Reported measurements

Mn1.8Sn (P63/mmc, Ni2In type, inferred from magnetisation and susceptibility) | lab-measured | magnetic order ferrimagnetic
La2NaRuO6 | lab-measured | magnetic order antiferromagnetic
LaVO3 (C-type, ferromagnetically stacked planes with antiferromagnetic order within each) | lab-measured | magnetic order antiferromagnetic
GdFeO3 (Pnma, orthorhombic perovskite, G-type) | lab-measured | magnetic order antiferromagnetic